Measured properties

compound & method & density [g/cm³] \\
\hline
KH2AsO4 (293 K) & experiment & 2.867 \\
Ni3(AsO4)2(H2O)8 & experiment & 3.3 \\
P2S5 & experiment & 2 \\
C (diamond) & experiment & 3.536 \\
Ca0.09Na0.91Al1.09Si2.91O8 (plagioclase feldspar, natural mineral) & experiment & 2.61 \\
Mo2B & experiment & 9.31 \\
KHg (KHg type, triclinic, X-ray density, calculated from measured cell) & experiment & 5.41 \\
Hg2P2Se6 (monoclinic, calculated from X-ray cell) & experiment & 6.15 \\
Se (crystalline, 298 K) & experiment & 4.79 \\
Mg2SiO4 (forsterite) & experiment & 3.27 \\
KGa(SO4)2(H2O)12 & experiment & 1.898 \\
Na6Ge2Te6 (monoclinic, X-ray density) & experiment & 3.91 \\
NH4H2PO4 (tetragonal, 293 K) & experiment & 1.803 \\
Mg(AsO3OH)(H2O)4 (Pbca, brassite, measured specific gravity) & experiment & 2.28 \\
CaF2 (cubic, 140 K) & experiment & 3.2042 \\
Nb0.6Pd0.4 (I-43m, α-Mn type) & experiment & 10.2 \\
Ba6Gd2Al4O15 (theoretical full density) & experiment & 5.72 \\
Fe3O4 (magnetite, from specific gravity) & experiment & 5.18 \\
Na2Al22O34 (β-alumina) & experiment & 3.24 \\
PbSeO3 (molybdomenite, monoclinic, X-ray density) & experiment & 7.12 \\
Co3S4 (cubic) & experiment & 4.86 \\
Fe3(AsO4)2(H2O)8 (symplesite) & experiment & 2.957 \\
Ti3Sn & experiment & 6 \\
TiC (cubic fcc) & experiment & 4.91 \\